Experimental results

[experimental] TlCu7Se4 (at 700 nm, crookesite, R1, natural mineral, polished section): reflectance = 32.8 %
[experimental] Pd11As2Te2 (Fd-3m, at 589 nm, törnroosite, natural mineral, minor Sn, Sb, Pt): reflectance = 54.1 %
[experimental] Be (at 1590 nm, 298 K): reflectance = 77.5 %
[experimental] Fe3O4 (at 590 nm): reflectance = 19 %
[experimental] Pt (film, at 1500 nm, electrolytically deposited): reflectance = 77.7 %
[experimental] Hg2Cl2 (at 23000 nm, residual-ray band): reflectance = 9.8 %
[experimental] Fe3O4 (at 600 nm, magnetite, mean of many measurements on natural ore, in air, unpolarised): reflectance = 19.9 %
[experimental] Ag (at 470 nm, native silver): reflectance = 92.4 %